Dizinc titanate (Zn2TiO4)'s forbidden gap is 3.44 eV. The forbidden gap of V0.3333TiS2 is 0 eV, as it is metallic.